Experimental results

Q: What diffusion coefficient has been measured for Si (for H, 1500 K)?
A: 0.00024 cm²/s.